Measured properties

By experiment, one obtains for Si ((111) face, undoped by implantation, 7 nm indentation depth, 100 uN load) a nanoindentation hardness of 11.7 GPa. Measurements on SiC (P63mc, 6H) yield a nanoindentation hardness of 37 GPa. Measurements on Si (film, undoped polysilicon, polished, 200 uN load, 298 K) yield a nanoindentation hardness of 12.3 GPa. Measurements on Bi0.9Gd0.1FeO3 (film, pseudo-cubic perovskite, polycrystalline film on Pt-buffered glass) yield a nanoindentation hardness of 8.3 GPa. Measurements on Si (substrate, load up to 100 uN, 298 K) yield a nanoindentation hardness of 13 GPa. By experiment, one obtains for Bi (almost pure Bi matrix of 78Bi-14Cu-8Sn solder) a nanoindentation hardness of 0.226 GPa.